Measured properties

Task: give the experimental result for Sb (enthalpy of formation of gaseous atoms).
Answer: cohesive energy 62 kcal/mol

Q: What cohesive energy has been measured for Er (hcp, heat of sublimation at 25 C, 298 K)?
A: 76 kcal/mol.

Q: What cohesive energy has been measured for Fe (heat of sublimation at 25 C, 298 K)?
A: 100 kcal/mol.

Q: What cohesive energy has been measured for Xe (Fm-3m, fcc, extrapolated to 0 K, 0 K)?
A: 3.8 kcal/mol.

Q: What cohesive energy has been measured for RbI (six-coordinate structure)?
A: 125 kcal/mol.

Task: give the experimental result for Li (enthalpy of atomization, 0 K).
Answer: cohesive energy 38 kcal/mol

Q: What cohesive energy has been measured for Ag (Fm-3m, fcc, latent heat of sublimation)?
A: 68 kcal/mol.

Q: What cohesive energy has been measured for Nb (heat of sublimation to monatomic gas at 298 K, 298 K)?
A: 175 kcal/mol.

Q: What cohesive energy has been measured for In (enthalpy of formation of gaseous atoms at 298 K, 298 K)?
A: 58 kcal/mol.

Task: give the experimental result for AlAs (F-43m, zincblende).
Answer: cohesive energy 179 kcal/mol

Task: give the experimental result for Cs (0 K).
Answer: cohesive energy 19 kcal/mol

Task: give the experimental result for K (heat of sublimation to free atoms, 298 K).
Answer: cohesive energy 22 kcal/mol